- La3Ga5SiO14: piezoelectric coefficient d14 (lab-measured) -5.36 pC/N
- Bi12SiO20 (cubic, point group T): piezoelectric coefficient d14 (lab-measured) 40 pC/N
- NH4H2PO4 (tetragonal): piezoelectric coefficient d14 (lab-measured) -1.5 pC/N